Laboratory data

compound & method & reflectance [%] \\
\hline
PbSnS2 (Pnma, at 700 nm, teallite, R2, polished section) & experiment & 43.2 \\
Ag (film, at 600 nm, normal incidence, mirror coating) & experiment & 98.6 \\
Ag (film, at 10000 nm, freshly evaporated mirror coating) & experiment & 99.5 \\
MnO2 (at 600 nm, pyrolusite, minimum) & experiment & 18 \\
ZnO (at 248 nm, mainly polished surfaces, 298 K) & experiment & 20 \\
Ni (at 550 nm, fcc) & experiment & 64 \\
PtSn (P63/mmc, at 400 nm, niggliite, R1, lower of two polarisations, natural mineral) & experiment & 52.4 \\
TlSb4.36As0.64S8 (P21/c, at 580 nm, parapierrotite, R2, higher polarised reflectance) & experiment & 38.5 \\